{"formula": "BaS2O6(H2O)4 (at 589 nm)", "source": "experimental", "birefringence": 0.03}
{"formula": "BaTeMo2O9 (at 499654 nm, β, monoclinic, size of n_z - n_y (dielectric axes), n_y larger, at 0.6 THz)", "source": "experimental", "birefringence": 0.97}
{"formula": "NaAlSi2O6(H2O) (at 589 nm, analcite)", "source": "experimental", "birefringence": 0.002}
{"formula": "AgGaSe2 (approximate)", "source": "experimental", "birefringence": 0.022}
{"formula": "Al2SiO5 (at 589 nm, sillimanite)", "source": "experimental", "birefringence": 0.019}
{"formula": "SiO2 (quartz, milky quartz gemstone)", "source": "experimental", "birefringence": 0.009}